Reported measurements

- Ca3SiO5 (incongruent, peritectic to CaO and liquid): melting point (measured) 2150 °C
- Ni46.5Se53.5 (sederholmite, Ni-deficient Ni1-xSe, congruent composition): melting point (measured) 959 °C
- CaZrO3: melting point (measured) 2345 °C
- CaMnSiO4 (glaucochroite): melting point (measured) 1355 °C
- LuCl3: melting point (measured) 892 °C
- Na2BPO5: melting point (measured) 800 °C
- TaC (fcc): melting point (measured) 3985 °C
- BeCl2 (orthorhombic): melting point (measured) 415 °C